Experimental results

[experimental] CaMn(SiO4)(OH) (P212121, at 589 nm, mozartite, least principal value): refractive index = 1.84
[experimental] CaSi2Nd2O8 (at 589 nm, in the basal plane): refractive index = 1.903
[experimental] ZnO: refractive index = 2.02
[experimental] K2Mg(SO4)2(H2O)6 (P21/c, at 589 nm, picromerite, middle principal value): refractive index = 1.462
[experimental] AlSb (at 589 nm): refractive index = 4.03
[experimental] SiO2 (at 589 nm, silicalite-1, mean index, microporous framework): refractive index = 1.382
[experimental] PbCu(SO4)(OH)2 (at 589 nm, linarite, monoclinic, middle principal value): refractive index = 1.838
[experimental] Ca4Si3O9(OH)2 (P-1, at 589 nm, foshagite, greatest principal value): refractive index = 1.598
[experimental] Y3Al5O12 (Nd-doped laser crystal): refractive index = 1.82
[experimental] Ba(ClO3)2(H2O) (at 589 nm, monoclinic, least principal value): refractive index = 1.562
[experimental] Ca4B4(BO4)(SiO4)3(OH)3(H2O) (at 589 nm, bakerite, least principal value): refractive index = 1.624
[experimental] HgS (at 694 nm, in the basal plane, 293 K): refractive index = 2.83
[experimental] Si (amorphous, at 488 nm, 298 K): refractive index = 4.5
[experimental] FeSiO3 (at 589 nm, clinoferrosilite, least principal value): refractive index = 1.764
[experimental] Mg3Si2O5(OH)4 (Cm, at 589 nm, antigorite, greatest principal value): refractive index = 1.571
[experimental] LiI (lithium-6 isotope, Eu-doped): refractive index = 1.96
[experimental] Ge2Sb2Te5 (film, at 405 nm, crystalline phase, 298 K): refractive index = 1.6
[experimental] KAl3Si3O10(OH)2 (at 589 nm, muscovite, single value for birefringent mineral): refractive index = 1.582
[experimental] ZnS (at 589.3 nm, birefringent form, in the basal plane): refractive index = 2.356
[experimental] Cu(UO2)2(SO4)2(OH)2(H2O)6 (at 589 nm, johannite, Joachimsthal specimen, least principal value): refractive index = 1.572
[experimental] Nd2O3 (film, at 550 nm): refractive index = 2
[experimental] CuCl2(H2O)2 (at 589 nm, eriochalcite): refractive index = 1.7
[experimental] HAl2Fe3(PO4)4F(H2O)18 (at 589 nm, middle principal value): refractive index = 1.531
[experimental] K2Fe(SO4)2(H2O)6 (at 486 nm, middle principal value): refractive index = 1.489